According to lab measurements, PbTiO3 (tetragonal to cubic transition, approximate) has a ferroelectric Curie temperature of 490 °C.

According to lab measurements, CaBi4Ti4O15 has a ferroelectric Curie temperature of 789 °C.

According to lab measurements, PbZr0.95Ti0.05O3 (ceramic, nominal Zr/Ti ratio) has a ferroelectric Curie temperature of 230 °C.

In the laboratory, Sr2Nb2O7 (perovskite layer) shows a ferroelectric Curie temperature of 1342 °C.

In the laboratory, Pb0.97Nd0.02(Zr0.54Ti0.46)O3 (ceramic) shows a ferroelectric Curie temperature of 330 °C.

In the laboratory, PbNb2O6 (ceramic, orthorhombic tungsten bronze, approximate value) shows a ferroelectric Curie temperature of 520 °C.

In the laboratory, PbMg0.2267Nb0.4533Ti0.32O3 (68PMN-32PT, poled along [001]) shows a ferroelectric Curie temperature of 150 °C.

In the laboratory, Bi4Ti3O12 (Bi-layered perovskite) shows a ferroelectric Curie temperature of 675 °C.

According to lab measurements, Na0.5Bi4.5Ti4O15 (ceramic, bismuth layer structure, m = 4, unoriented, ordinarily fired, 0.1 wt% MnCO3 added) has a ferroelectric Curie temperature of 658 °C.

According to lab measurements, Sr0.48Ba0.52Nb2O6 (tetragonal tungsten bronze) has a ferroelectric Curie temperature of 115 °C.

In the laboratory, Pb0.92La0.08Zr0.65Ti0.35O3 (ceramic) shows a ferroelectric Curie temperature of 110 °C.

In the laboratory, K3Sr3WNb9O30 shows a ferroelectric Curie temperature of 70 °C.

According to lab measurements, Cd2CrNbO6 has a ferroelectric Curie temperature of -203 °C.

According to lab measurements, K0.5Bi0.5TiO3 (ceramic, tetragonal perovskite, relaxor, permittivity maximum at 100 kHz, undoped) has a ferroelectric Curie temperature of 374 °C.

According to lab measurements, Ba0.75Sr0.25TiO3 (ceramic, approximate, at 100 kHz, sintered at 1250 C) has a ferroelectric Curie temperature of 55 °C.

According to lab measurements, BaTiO3 (ceramic, at 1 kHz, permittivity corrected for porosity) has a ferroelectric Curie temperature of 127.8 °C.

According to lab measurements, BaTiO3 (cubic-to-tetragonal transition) has a ferroelectric Curie temperature of 130 °C.

According to lab measurements, PbTiO3 (perovskite, transition to cubic phase) has a ferroelectric Curie temperature of 490 °C.

According to lab measurements, BaTi0.95Sc0.05O3 (ceramic, permittivity peak at 100 kHz, oxygen-deficient (O3-δ), fine-grained) has a ferroelectric Curie temperature of 70 °C.

In the laboratory, Ba0.67Sr0.33TiO3 (ceramic, material used in field-induced mode) shows a ferroelectric Curie temperature of 25 °C.

In the laboratory, BaTiO3 (tetragonal, approximate, tetragonal to cubic) shows a ferroelectric Curie temperature of 130 °C.

According to lab measurements, Ba0.94Sr0.06Zr0.18Ti0.82O3 (film, 3 um thick film) has a ferroelectric Curie temperature of 39 °C.

According to lab measurements, Ba0.995Ce0.005Ti0.99875O3 (ceramic, at 1 kHz, spark plasma sintered, fine-grained, diffuse transition) has a ferroelectric Curie temperature of 91 °C.

According to lab measurements, BaTiO3 (ceramic, [110]-textured ceramic) has a ferroelectric Curie temperature of 125 °C.

In the laboratory, Ba2NaNb5O15 shows a ferroelectric Curie temperature of 580 °C.

In the laboratory, LiTaO3 (lithium niobate type, approximate; depends strongly on Li stoichiometry) shows a ferroelectric Curie temperature of 620 °C.

According to lab measurements, K0.49Na0.49Li0.02NbO3 (ceramic, perovskite, textured, F001 98%) has a ferroelectric Curie temperature of 439 °C.

According to lab measurements, Pb(Mg0.2367Nb0.4733Ti0.29)O3 has a ferroelectric Curie temperature of 135 °C.

In the laboratory, Pb(Yb0.3Nb0.3Ti0.4)O3 (film, perovskite, epitaxial film, approximate, from permittivity maximum) shows a ferroelectric Curie temperature of 320 °C.

According to lab measurements, Ba0.88Ca0.04Pb0.08TiO3 (ceramic, with 0.2 wt% MnO2 added) has a ferroelectric Curie temperature of 160 °C.

According to lab measurements, Ba0.99Bi0.005Na0.005TiO3 (ceramic) has a ferroelectric Curie temperature of 118 °C.

In the laboratory, Ba0.8Sr0.2TiO3 shows a ferroelectric Curie temperature of 57 °C.